Laboratory data

- La (moderate-temperature value): Debye temperature (measured) 132 K
- Al2O3 (approximate): Debye temperature (measured) 923 K
- Mg2SiO4 (α (olivine), mean from high-temperature heat capacity, 350-700 K, calorimetric, 350 to 700 K): Debye temperature (measured) 914 K
- CuInSe2 (I-42d, chalcopyrite): Debye temperature (measured) 202 K
- La (β): Debye temperature (measured) 132 K
- AgCl (chlorargyrite): Debye temperature (measured) 180 K
- Mg42Y8Zn50 (Frank-Kasper-type quasicrystal, calorimetric): Debye temperature (measured) 325 K
- CdIn2S4 (effective value from heat capacity at this temperature, calorimetric, 80 K): Debye temperature (measured) 320 K